compound	refractive index (measured)
Be2C	2.635
SnO2 (at 589 nm, cassiterite, synthetic crystal, in the basal plane)	1.9968
Ca5(PO4)3Cl (at 589 nm, chlorapatite, synthetic, in the basal plane)	1.6667
Tl2Mn(SO4)2(H2O)6 (at 656.3 nm, greatest principal value)	1.6047